Reported measurements

Task: give the experimental result for TiO2 (film, 2p3/2, in passive film on Ti-6Al-4V, for Ti).
Answer: core-level binding energy 458.8 eV

Q: What core-level binding energy has been measured for Ca (L3, for Ca)?
A: 347 eV.

Q: What core-level binding energy has been measured for Ga2O3 (film, β, 3d, for Ga)?
A: 21.4 eV.

Q: What core-level binding energy has been measured for Se (film, Se 3d5/2, Se deposited on Pt(111), for Se)?
A: 54.8 eV.